Reported measurements

According to lab measurements, Ca3(AsO4)2 (298.15 K) has a heat capacity of 249.79 J/(mol K).
In the laboratory, Ti (mean over the range, 273 to 373 K) shows a heat capacity of 25.2 J/(mol K).